ZrNb₆
Band gap: 0 eV

Tc₂Zr
Band gap: 0 eV